Laboratory data

composition & method & unit cell \\
\hline
PrPdTl (P-62m, Fe2P type) & experiment & a = 7.844 Å, c = 3.93 Å \\
InAlZn5O8 (R-3m, (1,5)-type) & experiment & a = 3.272 Å, c = 56.8 Å \\
MnO2 (I4/m, α (hollandite)) & experiment & c = 2.85 Å \\
NaMoO3F & experiment & a = 7.138 Å, b = 3.715 Å, c = 6.51 Å \\
YFe10.5Cr1.5 (I4/mmm, ThMn12 type) & experiment & a = 8.442 Å, c = 4.745 Å \\
Sr2UO5 (monoclinic) & experiment & a = 8.104 Å, b = 5.661 Å, c = 11.918 Å \\
Mg0.75Mn0.25Fe2O4 (Fd-3m, ceramic, spinel, quenched from 1000 C) & experiment & a = 8.421 Å \\
NaZn13 (Fm-3c, NaZn13 type (D2_3)) & experiment & a = 12.26 Å \\